compound, source, activation energy of diffusion [kcal/mol]
"Fe (α, 1954 measurement, for N)", measured, 19
"Fe0.9896Mn0.0104 (polycrystal, for Fe, 1263 to 1573 K)", measured, 63